Reported measurements

Q: What diffusion prefactor D0 has been measured for CdTe (p-type, below 480 C, near minimum total pressure, for O)?
A: 1e-09 cm²/s.

Task: give the experimental result for Nb0.23Zr0.77 (intrinsic diffusion coefficient, for Zr).
Answer: diffusion prefactor D0 0.0038 cm²/s

Q: What diffusion prefactor D0 has been measured for BeO (for Be, 1373 to 2073 K)?
A: 0.0032 cm²/s.

Task: give the experimental result for Ag (for H, 947 to 1123 K).
Answer: diffusion prefactor D0 0.0086 cm²/s

Q: What diffusion prefactor D0 has been measured for Si (Al-implanted float-zone Si, reproduces measured carrier profiles, for Al)?
A: 8.9 cm²/s.

Task: give the experimental result for Fe (polycrystal, γ, for Cu, 1198 to 1323 K).
Answer: diffusion prefactor D0 0.19 cm²/s

Q: What diffusion prefactor D0 has been measured for W (for U, 2243 to 3003 K)?
A: 0.018 cm²/s.

Q: What diffusion prefactor D0 has been measured for Ag0.953Sn0.047 (for Ag, 893 to 1073 K)?
A: 0.07 cm²/s.

Q: What diffusion prefactor D0 has been measured for CdS (at 1 atm Cd pressure, varies as p(Cd)^(2/3), for Cd)?
A: 7.3e-05 cm²/s.

Q: What diffusion prefactor D0 has been measured for Fe (α, for H)?
A: 0.00088 cm²/s.

Q: What diffusion prefactor D0 has been measured for Fe (α, dilute, below 1800 K, for W)?
A: 380 cm²/s.

Task: give the experimental result for Al (polycrystal, for Zn, 673 to 923 K).
Answer: diffusion prefactor D0 1.1 cm²/s

Task: give the experimental result for Ni (fcc, for T, 125 to 160 K).
Answer: diffusion prefactor D0 0.0017 cm²/s

Task: give the experimental result for Cu0.992Sn0.008 (polycrystal, for Cu, 1005 to 1145 K).
Answer: diffusion prefactor D0 0.07 cm²/s

Q: What diffusion prefactor D0 has been measured for Ti0.643Nb0.357 (Im-3m, β (bcc), straight-line Arrhenius fit, for Ti)?
A: 0.25 cm²/s.

Q: What diffusion prefactor D0 has been measured for Ag2Se (polycrystal, for Ag, 423 to 553 K)?
A: 0.0021 cm²/s.

Q: What diffusion prefactor D0 has been measured for GaAs (2e+18 carriers per cm³, n-type, for Sn)?
A: 9.43e-08 cm²/s.

Q: What diffusion prefactor D0 has been measured for Cu (for H, 600 to 1100 K)?
A: 0.00035 cm²/s.

Task: give the experimental result for MgO (high-temperature regime, chemically polished, for O).
Answer: diffusion prefactor D0 6.8 cm²/s

Q: What diffusion prefactor D0 has been measured for Ni (Fm-3m, fcc, 1.7-4.0 at.% Mn, for Mn, 1373 to 1523 K)?
A: 7.5 cm²/s.

Task: give the experimental result for Fe (Im-3m, α, δ, paramagnetic state, for Fe, 1081 to 1765 K).
Answer: diffusion prefactor D0 2 cm²/s

Q: What diffusion prefactor D0 has been measured for Fe0.649Cr0.161Ni0.190 (fcc, for Ni)?
A: 1.5 cm²/s.

Task: give the experimental result for Zr (β, bcc, high-temperature term of two-exponential fit, for Zr).
Answer: diffusion prefactor D0 2.8 cm²/s

Task: give the experimental result for Zr (polycrystal, β, for Be, 1188 to 1573 K).
Answer: diffusion prefactor D0 0.083 cm²/s

Q: What diffusion prefactor D0 has been measured for GaAs (intrinsic diffusivity, for Se)?
A: 3000 cm²/s.

Q: What diffusion prefactor D0 has been measured for Ni (for H)?
A: 0.0045 cm²/s.

Q: What diffusion prefactor D0 has been measured for Ti (for V, 1173 to 1818 K)?
A: 0.00031 cm²/s.

Task: give the experimental result for Zr (polycrystal, α, for Cr, 896 to 1105 K).
Answer: diffusion prefactor D0 0.0049 cm²/s

Q: What diffusion prefactor D0 has been measured for Sn (for In, along [001], 450 to 500 K)?
A: 12 cm²/s.

Task: give the experimental result for Nb (for Co, 1347 to 2173 K).
Answer: diffusion prefactor D0 0.042 cm²/s

Task: give the experimental result for PbTe (2e+18 carriers per cm³, p-type, for Te, 773 to 1073 K).
Answer: diffusion prefactor D0 2.7e-06 cm²/s

Q: What diffusion prefactor D0 has been measured for Fe (fcc, for Fe)?
A: 0.7 cm²/s.